Measured properties

formula	electronic permittivity (experimental)
BN	4.5
InSb (300 K)	14.4